composition, source, heat capacity [J/(mol K)]
Si (300 K), measured, 21.1
Na2S2O3(H2O)5, measured, 365
NbO2 (298 K), measured, 57.45
"CaSO4(H2O)2 (gypsum, 297.5 K)", measured, 183
Tl (293 to 373 K), measured, 27.4
"PbSiO3 (alamosite, 298.15 K)", measured, 90.06
Y (293 K), measured, 26
Fe4N (298 K), measured, 122.4
Te, measured, 25.72
IrO2 (298.15 K), measured, 60
"SiO2 (amorphous, glass, 311 K)", measured, 45.3
NaCl (298.15 K), measured, 50.79